As measured, NaFeSO4F (monoclinic) is found to have a unit cell of a = 6.68 Å, b = 8.706 Å, c = 7.191 Å.

Gd2Co17 was studied experimentally, and its unit cell equals a = 8.37 Å, c = 12.18 Å.

SrZrO3 (orthorhombic) was studied experimentally, and its unit cell equals a = 5.796 Å, b = 5.817 Å, c = 8.205 Å.

Ce1.5Ho0.5PbSi2S8 (trigonal) was studied experimentally, and its unit cell equals a = 8.996 Å, c = 26.731 Å.

Ca5(PO4)3Cl (apatite) was studied experimentally, and its unit cell equals a = 9.63 Å, c = 6.78 Å.

As measured, BiFeO3 (R3c, rhombohedrally distorted perovskite R3c) is found to have a unit cell of a = 5.58 Å, c = 13.9 Å.

TmNiAl2 (MgCuAl2 type) was studied experimentally, and its unit cell equals a = 4.064 Å, b = 10.03 Å, c = 6.9 Å.

CrOF3 (P41) was studied experimentally, and its unit cell equals a = 5.174 Å, c = 8.921 Å.

Hg2(NO2)2 was studied experimentally, and its unit cell equals a = 4.435 Å, b = 10.344 Å, c = 6.301 Å.

CoSi2 (300 K) was studied experimentally, and its unit cell equals a = 5.365 Å.

Na2CeO3 (Fm-3m, NaCl type, cations randomly distributed) was studied experimentally, and its unit cell equals a = 4.82 Å.

As measured, Y17O14F23 (fluorite-derived ordered superstructure, long-period superstructure repeat, ideal composition of assigned stacking) is found to have a unit cell of c = 94 Å.

SN (orthorhombic, (SN)x polymer, formed by grinding, impure phase) was studied experimentally, and its unit cell equals a = 6.251 Å, b = 4.429 Å, c = 4.807 Å.

As measured, Co2MnGa (film, MBE-grown, cubic) is found to have a unit cell of a = 5.77 Å.

ThGeO4 (I41/a, scheelite) was studied experimentally, and its unit cell equals a = 5.14 Å, c = 11.54 Å.

As measured, MgAl2O4 (Fd-3m, spinel, flux grown, 293 K) is found to have a unit cell of a = 8.08 Å.